Al2Si4O10(OH)2 (at 589 nm, pyrophyllite, middle principal value) by measurement -> refractive index 1.59
CoSO4(H2O)7 (at 589 nm, least principal value) by measurement -> refractive index 1.4728
PbS (at 1200 nm) by measurement -> refractive index 4.3
Gd3Ga5O12 (at 1064 nm, garnet) by measurement -> refractive index 1.943
CuSO4(H2O)5 (at 589 nm) by measurement -> refractive index 1.5141
PbMoO4 (at 600 nm, in the basal plane) by measurement -> refractive index 2.403
Pb5(VO4)3Cl (P63/m, at 589 nm, vanadinite, along c) by measurement -> refractive index 2.311
Na2SiO3(H2O)9 (at 589 nm, orthorhombic, least principal value) by measurement -> refractive index 1.451
KNbO3 (at 532.1 nm, orthorhombic, along b, 298 K) by measurement -> refractive index 2.3807
Na4AlBeSi4O12Cl (at 589 nm, tugtupite, in the basal plane) by measurement -> refractive index 1.496
Al2O3 (R-3c, at 589 nm, corundum, birefringent) by measurement -> refractive index 1.76
Na2K4(SO4)3 (at 589 nm, aphthitalite, along c) by measurement -> refractive index 1.4965
Mn5(AsO4)2(OH)4 (at 589 nm, arsenoclasite) by measurement -> refractive index 1.81
As40Se60 (amorphous, film, at 632.8 nm, before light exposure, film under 100 nm thick) by measurement -> refractive index 3.056
Ge (at 2554 nm, 204 K) by measurement -> refractive index 4.0253
Be3Al2Si6O18 (at 589 nm, beryl, colourless, in the basal plane, 293 K) by measurement -> refractive index 1.574